{"formula": "CsH2PO4 (III (paraelectric, monoclinic), B21/m pseudo-orthorhombic cell, Z=4, 298 K)", "source": "experimental", "unit cell": "a = 4.872 Å, b = 6.369 Å, c = 15.05 Å"}
{"formula": "YSr2Cu2GaO7 (153 K)", "source": "experimental", "unit cell": "a = 22.714 Å, b = 5.479 Å, c = 5.386 Å"}
{"formula": "InAsF6 (rhombohedral)", "source": "experimental", "unit cell": "a = 7.58 Å, c = 7.9 Å"}
{"formula": "K2RuF6 (powder, α, cubic)", "source": "experimental", "unit cell": "a = 8.37 Å"}